Experimental results

Researchers measured PbS (298 K) and found that its formation enthalpy is -100.5 kJ/mol.